{"formula": "Mn1.5V1.5O4 (Fd-3m, spinel)", "source": "experimental", "unit cell": "a = 8.554 Å"}
{"formula": "Fe0.70Mn0.25Al0.05 (Fm-3m, powder, fcc, disordered alloy, nearly constant across series)", "source": "experimental", "unit cell": "a = 3.63 Å"}
{"formula": "BeAl2O4 (chrysoberyl, olivine type (Pmnb), 298 K)", "source": "experimental", "unit cell": "a = 5.476 Å, b = 9.404 Å, c = 4.427 Å"}
{"formula": "Y3C (Fm-3m, NaCl type)", "source": "experimental", "unit cell": "a = 5.102 Å"}
{"formula": "SrCl2 (Fm-3m, fluorite type)", "source": "experimental", "unit cell": "a = 6.977 Å"}
{"formula": "Mn (Im-3m, bcc, phase stable above 1143 C)", "source": "experimental", "unit cell": "a = 3.08 Å"}
{"formula": "Pt3Mg (L6_0)", "source": "experimental", "unit cell": "a = 3.88 Å, c = 3.72 Å"}
{"formula": "Co0.8Cd0.2Fe2O4 (Fd-3m, ceramic, cubic spinel, 298 K)", "source": "experimental", "unit cell": "a = 8.436 Å"}
{"formula": "Ga2O3 (β, monoclinic)", "source": "experimental", "unit cell": "a = 12.23 Å, b = 3.04 Å, c = 5.8 Å"}
{"formula": "PrBiSe3 (orthorhombic)", "source": "experimental", "unit cell": "a = 11.3 Å, b = 11.42 Å, c = 4 Å"}
{"formula": "Ga3Hf (I4/mmm, D022)", "source": "experimental", "unit cell": "a = 3.881 Å, c = 9.032 Å"}
{"formula": "La2Cu2Mg (P4/mbm, Mo2FeB2 type)", "source": "experimental", "unit cell": "a = 7.919 Å"}
{"formula": "PrSi2 (GdSi2 type, along c)", "source": "experimental", "unit cell": "c = 13.76 Å"}
{"formula": "CeInAu (P-62m, powder, Fe2P type)", "source": "experimental", "unit cell": "c = 4.26 Å"}
{"formula": "Li2CsC60 (Fm-3m, fcc)", "source": "experimental", "unit cell": "a = 14.12 Å"}
{"formula": "NdSF (P4/nmm, powder, PbFCl type)", "source": "experimental", "unit cell": "a = 3.9 Å"}